Values from experiment

composition	pressure slope of the gap (measured) [meV/GPa]
SiC (P63mc, 4H, indirect, N-doped, up to 5 GPa, 7 K)	2.7
InSb (direct)	150